- ZrCl4 (298 K): formation enthalpy (measured) -980 kJ/mol
- PbCl2(NH3): formation enthalpy (measured) -460 kJ/mol
- PbSe: formation enthalpy (measured) -100 kJ/mol
- NiSi2: formation enthalpy (measured) -86 kJ/mol
- CaAl2SiO6 (pyroxene, 298.15 K): formation enthalpy (measured) -3280 kJ/mol
- Na2Cr2O7: formation enthalpy (measured) -1960 kJ/mol
- ZnCO3 (trigonal): formation enthalpy (measured) -816 kJ/mol
- Nd2O3 (298 K): formation enthalpy (measured) -1810 kJ/mol
- UBr2I2 (298 K): formation enthalpy (measured) -660 kJ/mol
- C (Fd-3m, diamond, relative to α-graphite, 298 K): formation enthalpy (measured) 1.9 kJ/mol
- LuCl3 (monoclinic): formation enthalpy (measured) -950 kJ/mol
- FeS2 (Pa-3, pyrite, 298.15 K): formation enthalpy (measured) -172 kJ/mol
- UO3 (γ, 298.15 K): formation enthalpy (measured) -1220 kJ/mol
- Cs2CO3 (298 K): formation enthalpy (measured) -1120 kJ/mol
- CaCl2 (298 K): formation enthalpy (measured) -801 kJ/mol
- Sc2O2S (P63/mmc, hexagonal, 298 K): formation enthalpy (measured) -1830 kJ/mol
- PbBr2 (298 K): formation enthalpy (measured) -279 kJ/mol
- Cu2O (298.15 K): formation enthalpy (measured) -169 kJ/mol
- TiO2 (298 K): formation enthalpy (measured) -913 kJ/mol
- Sm2O3 (C2/m, B-type (monoclinic), 298.15 K): formation enthalpy (measured) -1820 kJ/mol
- K3CrF6: formation enthalpy (measured) -2980 kJ/mol
- NaNO2 (298 K): formation enthalpy (measured) -359 kJ/mol
- Ca10(PO4)6Cl2 (chloroapatite, synthetic, 298 K): formation enthalpy (measured) -13300 kJ/mol
- KH (Fm-3m, NaCl type, 298 K): formation enthalpy (measured) -58 kJ/mol